Ba2TiSi2O8 (at 589 nm, fresnoite, in the basal plane) | measured | refractive index 1.775
Al2O3 (film, at 2000 nm, coating material, approximate wavelength (near infrared)) | measured | refractive index 1.55
CsI (at 1000 nm, 293 K) | measured | refractive index 1.7572
Al2O3 (at 1000 nm, sapphire, wavelength approximate) | measured | refractive index 1.75
Fe2(SO4)3(H2O)7 (at 589 nm, kornelite, natural mineral, least principal value) | measured | refractive index 1.567
GaN (approximate, for 400-500 nm emission range) | measured | refractive index 2.5
SiO2 (at 589 nm, tridymite, least principal value) | measured | refractive index 1.475
TiO2 (at 589.3 nm, rutile, average over directions) | measured | refractive index 2.755
InN (P63mc, wurtzite, at photon energy near the band gap, 298 K) | measured | refractive index 2.9
As2Se3 (amorphous, at 8000 nm) | measured | refractive index 2.7735
YAlO3 (Pnma, undoped, least principal value, 300 K) | measured | refractive index 1.929
Na4Al3Si3O12Cl (at 670 nm, sodalite, natural, blue) | measured | refractive index 1.4796
Al4Ta3O13(OH) (at 589 nm, simpsonite, in the basal plane) | measured | refractive index 2.045
Al2O3 (R-3c, at 590 nm, corundum, ruby, Cr-doped, in the basal plane) | measured | refractive index 1.77
Na0.784Ca0.216Al1.216Si2.784O8 (at 589 nm, plagioclase (oligoclase), low-temperature, greatest principal value) | measured | refractive index 1.5467
SiC (P63mc, at 589 nm, 6H, in the basal plane) | measured | refractive index 2.6488
(NH4)4P2O7 (C2/c, at 589 nm, greatest principal value) | measured | refractive index 1.521
SiO2 (quartz, yellow light) | measured | refractive index 1.5438
NH4NO3 (Pnma, at 589 nm, orthorhombic, stable 32 to 84 C, middle principal value) | measured | refractive index 1.543
NaClO4 (orthorhombic, single listed value) | measured | refractive index 1.4617
AgCl (at 11000 nm, 297 K) | measured | refractive index 1.9756
MnO(OH) (at 589 nm, feitknechtite (β), in the basal plane) | measured | refractive index 2.055
C (at 546 nm, diamond) | measured | refractive index 2.41
KH2PO4 (at 623.4 nm, in the basal plane, 298 K) | measured | refractive index 1.5079
Mn2(OH)(AsO4) (Pnnm, at 589 nm, eveite, least principal value) | measured | refractive index 1.7
Ca(UO2)4(SO4)2(OH)6(H2O)6 (at 589 nm, rabejacite, greatest principal value) | measured | refractive index 1.758
K4Fe(CN)6 (Cmmm, at 589 nm, orthorhombic, middle principal value) | measured | refractive index 1.589
AgCl (Fm-3m, NaCl type) | measured | refractive index 2.1
ZrO2 (film, ion-assisted evaporated film, relative density 1) | measured | refractive index 2.19
BaF2 (at 315 nm) | measured | refractive index 1.5
Ca1.78Na0.32K0.13Al3.61Si8.29O24(H2O)12.49 (at 589 nm, chabazite, natural mineral, biaxial, greatest principal value) | measured | refractive index 1.4858
CdS (P63mc, wurtzite, far infrared, below TO phonon (static), 298 K) | measured | refractive index 3.02